| compound | Néel temperature [K], experimental |
|---|---|
| Ce3Pd20Si6 (Fm-3m, Cr23C6 type, zero field; annealed at 1173 K; antiferro-quadrupole order sets in at higher temperature) | 0.24 |
| DyAu2Si2 | 7.5 |
| Pb2Sr2TbCu3O8 (Tb sublattice, two-dimensional long-range order) | 5.3 |
| SmGa2 (P6/mmm, AlB2 type) | 20 |
| SmCrO3 (perovskite) | 192 |
| Ce3PtIn11 (P4/mmm, lower of two successive antiferromagnetic transitions) | 2 |
| CeAg2Si2 | 9.5 |
| GdC2 | 42 |
| CeIn3 | 10 |
| NaHoMnWO6 (P21) | 11 |
| Ca2TmRuO6 (double perovskite) | 17 |
| SrLaMnO4 | 128 |
| UBi | 285 |
| UPd2Ga3 (P63/mmc, BaB2Pt3 type) | 13 |
| NdRh4B4 (upper of two magnetic transitions, zero field, Rh- and B-rich sample) | 1.3 |
| NiI2 | 75 |
| Ca2MnO4 | 114 |
| PrBa2Cu3O6.92 (plane Cu2 spin ordering) | 266 |
| Cr2BeO4 (chrysoberyl type, orthorhombic) | 28 |
| CeAl3 (P63/mmc, hexagonal) | 1.2 |
| UCu5 (F-43m, polycrystal, UNi5 type) | 16 |
| O2 (C2/m, α, coincides with α-β structural transition) | 24 |
| MnSb2O6 (metastable trigonal P31m, approximate, at 0.1 T) | 8.5 |
| Ho (hexagonal) | 132 |
| UNi2Al3 | 4.6 |
| CrF3 (R-3c, VF3 type, canted antiferromagnet) | 70 |
| Fe2O3 (R-3c, corundum) | 958 |
| FeO (wüstite) | 190 |
| CrS (monoclinic) | 460 |
| LaMnO3 (Pnma, orthorhombic perovskite, approximate, A-type order) | 150 |
| Er2Mn2O7 (P2/m, polycrystal, monoclinic layered perovskite) | 2 |
| Tb0.5Y0.5 | 149 |